Experimental results

As measured, BaSiO3(H2O)6 (at 589 nm, orthorhombic, approximate, middle principal value) is found to have a refractive index of 1.548.
KNO3 (at 589 nm, nitre, middle principal value) was studied experimentally, and its refractive index equals 1.5046.